Experiment gives Ni0.3Zn0.7Cr2O4 (Fd-3m, powder, spinel) a unit cell of a = 8.324 Å.
Experiments find that Cu3SbS3 (intermediate skinnerite (β)) has a unit cell of a = 7.81 Å, b = 10.2 Å, c = 13.27 Å.